As measured, Zr (Im-3m, β, bcc, for Zr, 1373 to 1773 K) is found to have a diffusion prefactor D0 of 0.00024 cm²/s. As measured, Zr (polycrystal, hcp, dilute limit, for H) is found to have a diffusion prefactor D0 of 0.01 cm²/s.